When La6FeGe2S14 (hexagonal) is measured, the unit cell is a = 10.324 Å.
Researchers measured NaAlSi3O8 (albite) and found that its unit cell is a = 8.14 Å, b = 12.79 Å, c = 7.16 Å.
Researchers measured Pb0.9Mn0.1Se (Fm-3m, NaCl type, solid solution limit at 720 C) and found that its unit cell is a = 6.092 Å.
When Ga8Sb7Te8Cl29 (monoclinic, 123 K) is measured, the unit cell is a = 18.136 Å, b = 10.584 Å, c = 36.852 Å.